composition	unit cell (lab-measured)
Th (Fm-3m, fcc)	a = 5.077 Å
PdSb2 (Pa-3, pyrite, 298 K)	a = 6.458 Å
PuO2.26 (fcc)	a = 5.414 Å
UOSe (P4/nmm, PbFCl type)	a = 3.9 Å, c = 6.98 Å
TiO2 (I41/amd, film, anatase, undoped, sprayed on glass)	a = 3.791 Å, c = 9.526 Å
Ta2O5 (β, orthorhombic, small subcell)	a = 6.2 Å
Rh2MnGa (B2, doubled B2 cell, 298 K)	a = 6.054 Å
Y1.96Ce0.04Mo3O12 (powder, orthorhombic, nominal Ce content, 413 K)	a = 13.903 Å, b = 9.941 Å, c = 10.014 Å
BaYFeCuO5 (P4mm, powder, oxygen-deficient perovskite, tetragonal)	a = 3.893 Å
NaNdSiO4 (nepheline type)	a = 10.89 Å, c = 8.85 Å
LuTiO3 (powder, orthorhombic, Pbnm, 298 K)	a = 5.282 Å, b = 5.617 Å, c = 7.585 Å
Ca (Fm-3m, α, fcc, electrolytic)	a = 5.57 Å
CuCl2CuB2O4(H2O)4 (P4/n, bandylite)	a = 6.19 Å, c = 5.61 Å
NaAlSi3O8 (albite, triclinic, C-centred cell, Na-exchanged synthetic feldspar, gamma 90.03 deg, about 1 wt% Or)	a = 8.152 Å, b = 12.871 Å, c = 7.116 Å
Mo0.72Pt0.28 (P63/mmc, hcp, Mo-rich limit of phase)	a = 2.8 Å
Rb2FeCl5(H2O) (298 K)	a = 13.825 Å, b = 9.918 Å, c = 7.1 Å
Sb (298 K)	a = 4.309 Å, c = 11.273 Å
Ga2S3 (α, cubic)	a = 5.181 Å
ThCo5 (P6/mmm, CaZn5 type)	a = 5.005 Å, c = 3.987 Å
BaFI (P4/nmm, PbFCl type)	c = 7.96 Å
NaAl3Mn6(OH)18(SO4)2(H2O)12 (R-3, shigaite)	a = 9.512 Å, c = 33.074 Å
Ge4Ni7 (low-temperature, mC44)	a = 10.13 Å, b = 7.8 Å, c = 6.83 Å
K2PbFe(NO2)6 (J2_1 or related structure)	a = 10.31 Å
Mo8O23	a = 16.88 Å, b = 4.052 Å, c = 13.39 Å